Measured properties

According to lab measurements, Fe (Im-3m, α (bcc), below 800 C, for C) has a diffusion prefactor D0 of 0.0079 cm²/s.
According to lab measurements, Mg2SiO4 (forsterite, for Fe, 1273 to 1473 K) has a diffusion prefactor D0 of 4.2e-06 cm²/s.
In the laboratory, Pu (polycrystal, ε, for Au, 753 to 913 K) shows a diffusion prefactor D0 of 5.7e-05 cm²/s.
In the laboratory, KAlSi3O8 (orthoclase, for Ar, 673 to 1173 K) shows a diffusion prefactor D0 of 0.0066 cm²/s.
In the laboratory, NiO (for Ni, 973 to 1673 K) shows a diffusion prefactor D0 of 0.017 cm²/s.
According to lab measurements, Ni (for Sn, 1242 to 1642 K) has a diffusion prefactor D0 of 4.56 cm²/s.
According to lab measurements, Fe (Im-3m, α, for Mo, 1023 to 1123 K) has a diffusion prefactor D0 of 0.3 cm²/s.
In the laboratory, Ti (polycrystal, β, for Mn, 1173 to 1873 K) shows a diffusion prefactor D0 of 0.0061 cm²/s.